Q: What formation enthalpy has been measured for TlI (298 K)?
A: -124.2 kJ/mol.